formula & method & unit cell \\
\hline
Mo5.25Ta0.75Te8 & experiment & a = 10.21 Å, c = 11.7 Å \\